Values from experiment

formula & method & heat of fusion [kcal/mol] \\
\hline
H4P2O7 & experiment & 8.3 \\